Measured properties

formula & method & unit cell \\
\hline
Ni10P3Sn (Ni10P3Sn type, annealed at 850 °C, in Ni-P-Sn multiphase sample) & experiment & c = 9.627 Å \\
CsNb3O8 (R-3m, rhombohedral R-3m) & experiment & c = 43.02 Å \\
Pb0.97Cd0.03Te (Fm-3m, powder, rock salt, nominal composition, doped with 0.055 mol% PbI2, 298 K) & experiment & a = 6.454 Å \\
TlSmSe2 (R-3m, α-NaFeO2 type) & experiment & a = 4.27 Å, c = 23.1 Å \\
Ni1.86Ge (P63/mmc, NiAs type) & experiment & a = 3.954 Å, c = 5.045 Å \\
HfO2 (cubic) & experiment & a = 5.11 Å \\
Cu5InP16 (monoclinic) & experiment & a = 11.124 Å, b = 9.663 Å, c = 7.533 Å \\
Ti31Mn46V23 (P63/mmc, C14 Laves) & experiment & a = 4.87 Å, c = 7.99 Å \\
Mn1.03CoGe0.97 (powder, TiNiSi type, 298 K) & experiment & a = 5.939 Å, b = 3.831 Å, c = 7.063 Å \\
AsI3 (hR8) & experiment & a = 7.18 Å \\
Pb6(BO3)2(WO4)O2 & experiment & a = 18.48 Å, b = 6.357 Å, c = 11.672 Å \\
LaRu4As12 (Im-3, filled skutterudite) & experiment & a = 8.508 Å \\
RhBi (NiAs type) & experiment & a = 4.08 Å \\
Er4Ni10Ga21 (Ho4Ni10Ga21 type) & experiment & a = 20.802 Å, b = 15.346 Å, c = 4.074 Å \\
Cu2SnS3 (ZnS type) & experiment & a = 5.436 Å \\
Fe3Re2 (sigma) & experiment & a = 9.02 Å, c = 4.69 Å \\